FeTe1.97 (powder, doublet II of two, for Fe, 298 K) was studied experimentally, and its quadrupole splitting equals 0.7 mm/s.
As measured, Ir(NH3)5(NO2)Cl2 (for Ir) is found to have a quadrupole splitting of 0.7 mm/s.
NaFe9Mn3Si12O31(OH)13 (howieite, site B, octahedral Fe3+, for Fe, 298 K) was studied experimentally, and its quadrupole splitting equals 0.59 mm/s.
Mg0.13Fe0.87SiO3 (Pbca, orthopyroxene, M1 site, for Fe, 77 K) was studied experimentally, and its quadrupole splitting equals 3.11 mm/s.
K3Fe(CN)6 (for Fe, 77 K) was studied experimentally, and its quadrupole splitting equals 0.469 mm/s.
Np (α, site I, for Np, 4.2 K) was studied experimentally, and its quadrupole splitting equals 29.3 mm/s.
As measured, BiFeO3 (rhombohedrally distorted perovskite, single-sextet fit, for Fe, 298 K) is found to have a quadrupole splitting of 0.37 mm/s.
YCoFe3B (2c site, for Fe, 78 K) was studied experimentally, and its quadrupole splitting equals 1.035 mm/s.